Reported measurements

Measurements on PbS (Fm-3m, rock salt, low (cryogenic) temperature) yield a band gap of 0.29 eV. Measurements on GeS (orthorhombic) yield a band gap of 1.65 eV. By experiment, one obtains for TlCl (indirect) a band gap of 3.22 eV. By experiment, one obtains for NaTaO3 (perovskite, approximate value) a band gap of 4.0 eV. By experiment, one obtains for SiC (P63mc, 4H, 298 K) a band gap of 3.25 eV. Measurements on InAs (approximate value) yield a band gap of 0.36 eV. Measurements on In0.75Ga0.25As (film, direct, metamorphic epitaxial layer, photoreflectance) yield a band gap of 0.56 eV. Measurements on GaN (F-43m, zincblende, direct) yield a band gap of 3.3 eV. Measurements on CdSe yield a band gap of 1.87 eV. By experiment, one obtains for CuGaS2 (thermal gap, 300 K) a band gap of 2.4 eV. Measurements on Y3Sc2Al3O12 (Ia-3d, garnet, 298 K) yield a band gap of 6.0 eV. Measurements on LiNbO3 (film, polycrystalline film deposited on Si) yield a band gap of 4.2 eV.